{"formula": "AlAs (F-43m, zincblende, single crystal layers, 77 K)", "source": "experimental", "electron mobility [cm²/(V s)]": 18}